When Fe0.9847Cr0.0153 (polycrystal, for Fe, 1223 to 1473 K) is measured, the activation energy of diffusion is 283.1 kJ/mol. Researchers measured Au (fcc, for Au) and found that its activation energy of diffusion is 174.5 kJ/mol.